composition & method & superconducting temperature [K] \\
\hline
Mo0.61C0.39 (polycrystal, eta-MoC1-x, hexagonal, onset) & experiment & 8.1 \\
ErRh4B4 (upper critical temperature, re-entrant superconductor) & experiment & 8.7 \\
EuBa2Cu3O6.95 (orthorhombic 123, approximate, value for the 123 family) & experiment & 90 \\
V (bcc) & experiment & 5.1 \\
NbO1.02 (NaCl type with ordered vacancies) & experiment & 1.4 \\
LiMo6S8 & experiment & 5 \\
TiO (Fm-3m, NaCl type, highest for the substance) & experiment & 2.3 \\
Sn & experiment & 3.7 \\
Er0.3La0.7Ba2Cu3O7 (ceramic, orthorhombic, oxygen content not determined, O7 nominal) & experiment & 68 \\
TlBa2Ca2Cu3O9 & experiment & 133 \\
Mo3Pt (Pm-3n, A15) & experiment & 4.6 \\
Ba2YCu3O6.7 (polycrystal, approximate plateau value for oxygen content 6.6-6.7, orthorhombic, oxygen removed by Zr-gettered anneal) & experiment & 60 \\
CeCu2Si2 & experiment & 0.6 \\
Nd1.85Ce0.15CuO4 & experiment & 24 \\
Tl2Ba2Ca2Cu3O10 (Tl-2223, highest reported, ideal formula) & experiment & 128 \\
NbC0.3N0.7 (Fm-3m, B1) & experiment & 17 \\
Bi2Sr2CaCu2O8 (tetragonal 2212) & experiment & 84 \\
C0.7N0.3Sr2CuO5.45 (powder, M-1201 type, tetragonal, onset, nominal starting composition, high-pressure synthesis) & experiment & 31 \\
La0.8Sm0.2O0.5F0.5BiS2 (polycrystal, onset, zero-field cooled, 10 Oe, ambient pressure) & experiment & 2.8 \\
HfN (Fm-3m, B1) & experiment & 8.8 \\
UBe13 (L-type sample, approximate) & experiment & 0.75 \\
Nb0.9Rh1.1 (A3-oP4 (AuCd type)) & experiment & 3.1 \\
BiZr3 & experiment & 2.8 \\
Zr0.91Rh0.09 (β-Zr) & experiment & 10 \\